Reported measurements

When NiS (Ni 2p3/2, for Ni) is measured, the core-level binding energy is 854.9 eV.